Values from experiment

composition, source, activation energy of diffusion [eV]
"Pd (effective value, vacancies and di-vacancies together, for Pd)", experimental, 2.76
"KCl (for Pb, 473 to 748 K)", experimental, 1.01
"Fe (γ (fcc), impurity diffusion, for C)", experimental, 1.6
"W (bulk self-diffusion, for W)", experimental, 6.65
"GaAs (self-diffusion, for As)", experimental, 3
"Si (interstitial, for Au)", experimental, 0.387
Ta (for D), experimental, 0.163
"Si (for P, 1223 to 1423 K)", experimental, 3.61
"NaAl11O17 (β-alumina, self-diffusion of the mobile ion, for Na)", experimental, 0.165
"CdS (high Cd pressure, fixed at 1 atm Cd, for Cd)", experimental, 1.26
"GaAs (for Co, 1023 to 1323 K)", experimental, 2.64
"Si (interstitial Cu, intrinsic diffusion, for Cu)", experimental, 0.18
"MgO (heated in air, for Mg, 1673 to 1873 K)", experimental, 3.42
"Ge (for As, 873 to 1123 K)", experimental, 2.4
Pd (for H), experimental, 0.22594
"KBr (powder, for Tl, 449 to 483 K)", experimental, 1.36